Experimental results

NaCoSO4F(H2O)2 (monoclinic) | experimental | monoclinic angle β 113.5 °
Cs0.25MoO3 (copper-coloured monoclinic bronze) | experimental | monoclinic angle β 96.5 °
Cu6Sn5 (η') | experimental | monoclinic angle β 98.84 °
Fe2Si4O10(OH)2 (ferripyrophyllite) | experimental | monoclinic angle β 95.5 °
Nd0.044Y0.956Ca4O(BO3)3 | experimental | monoclinic angle β 101.23 °
CsBi4Te6 (monoclinic) | experimental | monoclinic angle β 101.48 °
Al13Co4 (τ3-Al13Co4, primitive monoclinic, nanodomains intergrown with τ2 phase) | experimental | monoclinic angle β 108 °
Pu (β, I2/m setting; high-temperature phase, above 125 C) | experimental | monoclinic angle β 92.13 °
CrRh2Te4 (Cr3S4 type, 298 K) | experimental | monoclinic angle β 91.61 °
FeAsS (arsenopyrite, B21/d setting) | experimental | monoclinic angle β 90 °
Yb2(SO4)3(H2O)8 | experimental | monoclinic angle β 101.98 °
RhSb2 | experimental | monoclinic angle β 116.08 °
Al2Si2O5(OH)4 (dickite) | experimental | monoclinic angle β 103.58 °
Na2H2Si4O10(H2O)4 (makatite, synthetic) | experimental | monoclinic angle β 90.64 °
AgAlGe4S10 (monoclinic) | experimental | monoclinic angle β 119.65 °
Ca2(HPO4)(SO4)(H2O)4 (ardealite) | experimental | monoclinic angle β 117.3 °
Bi6Zn2Ta4O21 (β, high-temperature form (H-BZT)) | experimental | monoclinic angle β 101.32 °
SbPO4 (monoclinic, SbPO4 type) | experimental | monoclinic angle β 94.66 °
HTiF5(H2O) | experimental | monoclinic angle β 115.59 °
Zn3Pb3TeP2O14 (polycrystal, monoclinic) | experimental | monoclinic angle β 90.063 °
NaSi7O13(OH)3 (dehydrated magadiite, monoclinic, natural, vacuum dried) | experimental | monoclinic angle β 100.5 °
CoSO4(H2O)7 (bieberite) | experimental | monoclinic angle β 105.2 °
Ga2PbSiSe6 (monoclinic) | experimental | monoclinic angle β 116.25 °
BaFe4(PO4)3(OH)3 (johntomaite) | experimental | monoclinic angle β 100.19 °
AuGeP | experimental | monoclinic angle β 127 °
O2 (α) | experimental | monoclinic angle β 117.8 °
BaSb2S4 | experimental | monoclinic angle β 101.4 °
Pr2LiGe6 (powder, La2AlGe6 type, mS36) | experimental | monoclinic angle β 101.7 °
ThTa2O7 | experimental | monoclinic angle β 95.88 °
Sb2AsS2 (pääkkönenite) | experimental | monoclinic angle β 89.71 °
TlYTe2 (monoclinic) | experimental | monoclinic angle β 110 °
Na3AlF6 (powder, monoclinic, precipitated at Na:Al:F = 3:1:8) | experimental | monoclinic angle β 90.205 °